Reported measurements

Experiments find that Er2(MoO4)3 (orthorhombic, along b, 298 to 1073 K) has a linear thermal expansion coefficient of -3.34 10⁻⁶/K.
Experiments find that MoSi2 (tetragonal, 273 to 1273 K) has a linear thermal expansion coefficient of 8.4 10⁻⁶/K.
Experiment gives SiO2 (quartz, along c) a linear thermal expansion coefficient of 7.1 10⁻⁶/K.
Experiments find that AlN (ceramic, hot-pressed, 298 to 373 K) has a linear thermal expansion coefficient of 3.2 10⁻⁶/K.
Experiments find that Pt0.552Rh0.448 (273 to 983 K) has a linear thermal expansion coefficient of 10.8 10⁻⁶/K.
Experiments find that ZrN (fcc) has a linear thermal expansion coefficient of 7.3 10⁻⁶/K.
Experiment gives Mo (373 K) a linear thermal expansion coefficient of 5.35 10⁻⁶/K.
Experiments find that Mg2SiO4 (ceramic, forsterite, 1100 K) has a linear thermal expansion coefficient of 13.2 10⁻⁶/K.
Experiments find that Al2O3 (along c, 273 to 600 K) has a linear thermal expansion coefficient of 7.31 10⁻⁶/K.
Experiment gives Ti (commercially pure, 298 K) a linear thermal expansion coefficient of 8.6 10⁻⁶/K.
Experiment gives Pr (dhcp) a linear thermal expansion coefficient of 6.7 10⁻⁶/K.
Experiment gives Nb (instantaneous, 873 K) a linear thermal expansion coefficient of 7.87 10⁻⁶/K.